Values from experiment

Si (low dopant concentration, below 1e18 cm-3, for Ga) was studied experimentally, and its diffusion prefactor D0 equals 0.37 cm²/s.
Sn (for Sn, along [100], 433 to 496 K) was studied experimentally, and its diffusion prefactor D0 equals 10.7 cm²/s.
As measured, Pd0.8Cu0.2 (for T) is found to have a diffusion prefactor D0 of 0.0028 cm²/s.
MgO (tracer, crushed grains, pO2 150 torr, for O, 1573 to 2023 K) was studied experimentally, and its diffusion prefactor D0 equals 2.5e-06 cm²/s.
As measured, Si (for Mn, 1173 to 1473 K) is found to have a diffusion prefactor D0 of 0.00069 cm²/s.
Zn (for Ag, along c) was studied experimentally, and its diffusion prefactor D0 equals 0.31 cm²/s.
Zr (β (bcc), self-diffusion, for Zr) was studied experimentally, and its diffusion prefactor D0 equals 8.5e-05 cm²/s.
As measured, V (bcc, dilute limit, for T) is found to have a diffusion prefactor D0 of 0.00049 cm²/s.
As measured, Sn (for Au, in the basal plane, 408 to 498 K) is found to have a diffusion prefactor D0 of 0.16 cm²/s.
As measured, Zn (polycrystal, for Zn, 533 to 673 K) is found to have a diffusion prefactor D0 of 0.41 cm²/s.
As measured, C (graphite, for Th, in the basal plane, 1673 to 2473 K) is found to have a diffusion prefactor D0 of 133000 cm²/s.
Mo0.1Pd0.9 (chemical interdiffusion, for Mo, 1273 to 1873 K) was studied experimentally, and its diffusion prefactor D0 equals 0.9 cm²/s.
Ag0.502Mg0.498 (polycrystal, for Ag, 773 to 973 K) was studied experimentally, and its diffusion prefactor D0 equals 0.28 cm²/s.
As measured, Cu (infinite dilution, for Ni) is found to have a diffusion prefactor D0 of 2.7 cm²/s.
As measured, Al2O3 (polycrystal, for U, 1623 to 1773 K) is found to have a diffusion prefactor D0 of 17 cm²/s.
As measured, Mg (hcp, for Mg, in the basal plane, 775 to 906 K) is found to have a diffusion prefactor D0 of 1.75 cm²/s.
Ni (deuterium, for H, 673 to 1273 K) was studied experimentally, and its diffusion prefactor D0 equals 0.00527 cm²/s.
As measured, Mg2SiO4 (Pnma, forsterite, tracer diffusivity, no anisotropy within error, for Si, 1573 to 1973 K) is found to have a diffusion prefactor D0 of 1.5e-06 cm²/s.
GaP (for S, 1393 to 1578 K) was studied experimentally, and its diffusion prefactor D0 equals 3200 cm²/s.
As measured, Ag0.9956Sn0.0044 (for Ag, 973 to 1123 K) is found to have a diffusion prefactor D0 of 0.128 cm²/s.
As measured, Al (fcc, impurity diffusion, for Cu) is found to have a diffusion prefactor D0 of 0.444 cm²/s.
As measured, CdO (for O, 913 to 1093 K) is found to have a diffusion prefactor D0 of 8000000 cm²/s.
Pr (polycrystal, α, for Au, 870 to 1015 K) was studied experimentally, and its diffusion prefactor D0 equals 0.043 cm²/s.
As measured, NiCr2O4 (for Ni) is found to have a diffusion prefactor D0 of 0.85 cm²/s.
As measured, Ag0.833In0.167 (for Ag, 849 to 1001 K) is found to have a diffusion prefactor D0 of 0.183 cm²/s.
As measured, Co (for C, 723 to 1073 K) is found to have a diffusion prefactor D0 of 0.0872 cm²/s.
Ge (Fd-3m, diamond, representative literature value, for Ge) was studied experimentally, and its diffusion prefactor D0 equals 9.5 cm²/s.
As measured, Si (for H, 673 to 773 K) is found to have a diffusion prefactor D0 of 4.2e-05 cm²/s.
Ag (dilute, for Ni, 1023 to 1223 K) was studied experimentally, and its diffusion prefactor D0 equals 21.9 cm²/s.
Cu (Fm-3m, fcc, lattice self-diffusion, for Cu) was studied experimentally, and its diffusion prefactor D0 equals 0.16 cm²/s.
Co0.891Ni0.109 (for Ni, 1137 to 1321 K) was studied experimentally, and its diffusion prefactor D0 equals 0.46 cm²/s.
Ti (Im-3m, β, bcc, for Cr) was studied experimentally, and its diffusion prefactor D0 equals 0.005 cm²/s.